Values from experiment

compound	unit cell (measured)
Sr2CuTaO5.48 (Pm-3m)	a = 3.978 Å
GaN (cubic)	a = 4.511 Å
Nb0.25Ti0.75 (Im-3m, β (bcc))	a = 3.28 Å
MoC (γ, hexagonal)	a = 2.901 Å
Li0.98Ti0.005Fe0.9775Al0.015PO4 (powder, olivine)	a = 10.324 Å, b = 6.005 Å, c = 4.694 Å
CuLaS2 (monoclinic, unique axis c)	c = 7.3 Å
CuBi2O4 (P4/ncc)	a = 8.51 Å, c = 5.814 Å
K(UO2)(PO4)(H2O)3 (P4/ncc, meta-ankoleite)	a = 6.994 Å, c = 17.784 Å
ThGeO4 (I41/amd, zircon)	a = 7.238 Å, c = 6.52 Å
Co2HfGa (298 K)	a = 6.032 Å
Mn (cubic, 298 K)	a = 8.912 Å
IrHo3I3 (293 K)	a = 8.72 Å, b = 4.238 Å, c = 12.112 Å
MnVO3 (orthorhombic perovskite (phase II), high-pressure phase, formed above 45 kbar)	a = 5.106 Å, b = 5.265 Å, c = 7.387 Å
Tb0.8Th0.2FeAsO (P4/nmm, ZrCuSiAs type)	a = 3.903 Å, c = 8.413 Å
Eu(OH)2Cl (1s monoclinic)	a = 6.16 Å
Cd2P2O7	a = 6.858 Å, b = 6.672 Å, c = 6.623 Å
Na2Pt4Se6 (P63mc)	a = 7.346 Å, c = 11.618 Å
SrFe0.34Ti0.66O3 (powder, cubic perovskite, annealed in nitrogen, 298 K)	a = 3.908 Å
MoS2 (trigonal)	a = 3.17 Å, c = 18.41 Å
VC (face-centred cubic)	a = 4.169 Å
AgCd2GaSe4 (P63mc, wurtzite)	a = 4.251 Å, c = 6.956 Å
Mo4.8Si3C0.6 (P63/mcm, D8_8)	a = 7.286 Å, c = 5.046 Å
TiAl3 (tetragonal)	a = 3.846 Å, c = 8.594 Å
Fe0.5Cr1.5O3 (R-3c, D5_1)	a = 4.98 Å, c = 13.65 Å
Ge2Sb2Te5 (trigonal)	c = 17.239 Å
Pr (α, hP4, 298 K)	a = 3.672 Å, c = 11.833 Å
Cu3.21Bi4.79S9 (pavonite homologue N=4)	a = 13.21 Å, b = 3.99 Å, c = 14.81 Å
NdFe10V2 (I4/mmm, ThMn12 type)	a = 8.569 Å, c = 4.778 Å
Mn2P (P-62m, Fe2P type (C22))	a = 6.09 Å
Ti0.939Mn0.061 (Im-3m, bcc (βTi))	a = 3.244 Å
HfN (Fm-3m, B1 (NaCl))	a = 4.524 Å
TiSe2 (P-3m1, CdI2 type)	a = 3.541 Å, c = 5.986 Å